Q: What superconducting temperature has been measured for In (natural isotopic composition)?
A: 3.4 K.

Task: give the experimental result for Ag3.3Al (cubic).
Answer: superconducting temperature 0.34 K

Task: give the experimental result for PbMo6S8 (Chevrel phase).
Answer: superconducting temperature 15 K

Q: What superconducting temperature has been measured for La1.85Sr0.15CuO4 (bulk)?
A: 37 K.

Q: What superconducting temperature has been measured for Nb0.6Re0.1Zr0.1Hf0.1Ti0.1 (bcc)?
A: 5.7 K.

Q: What superconducting temperature has been measured for YBa2Cu3O7 (orthorhombic, approximate value)?
A: 90 K.

Task: give the experimental result for Nb0.5Ti0.5 (β (bcc), approximate, composition around 50 at% Ti).
Answer: superconducting temperature 9.5 K

Q: What superconducting temperature has been measured for ErIr4B4 (CeCo4B4 type)?
A: 2.1 K.

Q: What superconducting temperature has been measured for YBa2(Cu0.98Ni0.02)3O7 (film, zero resistance, nominal 2 at.% Ni)?
A: 76 K.

Q: What superconducting temperature has been measured for Bi2Sr2CaCu2O8 (Bi2212, onset, optimal doping, 0.22 hole per Cu)?
A: 94 K.

Q: What superconducting temperature has been measured for Y0.28Nd0.16Sm0.18Eu0.18Gd0.20Ba2Cu3O7 (Pmmm, layered Pmmm, oxygen content 7-d)?
A: 93 K.

Q: What superconducting temperature has been measured for HgBa2CaCu2O6 (tetragonal, 1212)?
A: 122 K.

Q: What superconducting temperature has been measured for NbO?
A: 1 K.

Task: give the experimental result for Nb3Al.
Answer: superconducting temperature 19 K

Task: give the experimental result for RuSr2GdCu2O8 (ceramic, Ru-1212, tetragonal, zero resistance, oxygen-deficient (8-delta), sol-gel, ~92% phase purity).
Answer: superconducting temperature 45 K

Task: give the experimental result for V3Ga.
Answer: superconducting temperature 15 K